Reported measurements

Experiments find that MgSiO3 (orthorhombic perovskite, direction given as direction cosines to a, b, c, along [-0.0542 -0.8732 0.4843], 298 K) has a longitudinal speed of sound of 11.32 km/s.
Experiments find that Cu has a longitudinal speed of sound of 4.4 km/s.
Experiments find that Hg2Cl2 (tetragonal, isotropic Hill average from single-crystal elastic constants, 298 K) has a longitudinal speed of sound of 2.046 km/s.
Experiments find that Y (293 K) has a longitudinal speed of sound of 4.1 km/s.
Experiments find that Na2Al2Si3O10(H2O)2 (natrolite, quasi-longitudinal, along [011]) has a longitudinal speed of sound of 6.56 km/s.
Experiments find that KCl0.832Br0.168 (Fm-3m, rock salt, Hill average from single-crystal constants, 298 K) has a longitudinal speed of sound of 3.742 km/s.
Experiments find that ZnTe (298 K) has a longitudinal speed of sound of 3.8 km/s.
Experiment gives ZnO a longitudinal speed of sound of 6.33 km/s.